Table 7. Bandgap of some solids
Material	$E_g$ (eV)
Cu₂CdSiS₄	2.45
Ag₂MnSnS₄	2.0